Reported measurements

Experiments find that W (polycrystal, 83 to 273 K) has a linear thermal expansion coefficient of 3.8 10⁻⁶/K.

Experiments find that LiF (523 K) has a linear thermal expansion coefficient of 42.4 10⁻⁶/K.

Experiment gives MgSiO3 (steatite, 298 to 1773 K) a linear thermal expansion coefficient of 10.83 10⁻⁶/K.

Experiment gives MgO (ceramic, 293 to 773 K) a linear thermal expansion coefficient of 11.6 10⁻⁶/K.

Experiments find that InAs (F-43m, zincblende, 300 K) has a linear thermal expansion coefficient of 5.1 10⁻⁶/K.

Experiments find that Al2O3 (ceramic, sintered, 99.5% purity) has a linear thermal expansion coefficient of 6.3 10⁻⁶/K.

Experiment gives Al2O3 (ceramic, 99.5% pure, 3.89 g/cm3, 298 to 1273 K) a linear thermal expansion coefficient of 8.3 10⁻⁶/K.

Experiments find that Zr2(WO4)(PO4)2 (along b, 60 to 300 K) has a linear thermal expansion coefficient of 2.5 10⁻⁶/K.

Experiment gives CsF (Fm-3m, NaCl structure, 100 K) a linear thermal expansion coefficient of 23.6 10⁻⁶/K.

Experiment gives Al6Si2O13 (ceramic, mullite, porous ceramic, 298 to 1273 K) a linear thermal expansion coefficient of 5.3 10⁻⁶/K.

Experiment gives Cu (engineering copper, average value) a linear thermal expansion coefficient of 16.7 10⁻⁶/K.

Experiments find that Al2O3 (ceramic, alumina ceramic, density 3.72 g/cm3) has a linear thermal expansion coefficient of 8.2 10⁻⁶/K.

Experiment gives MgF2 (along c, 293 K) a linear thermal expansion coefficient of 14.5 10⁻⁶/K.

Experiments find that MgCO3 (magnesite, along c, 297 to 773 K) has a linear thermal expansion coefficient of 22.9 10⁻⁶/K.

Experiments find that Yb0.2Cr1.8(MoO4)3 (orthorhombic Sc2(WO4)3 type, along b, 523 to 1073 K) has a linear thermal expansion coefficient of 5.069 10⁻⁶/K.

Experiments find that SiO2 (quartz, along c, 223 to 298 K) has a linear thermal expansion coefficient of 6.17 10⁻⁶/K.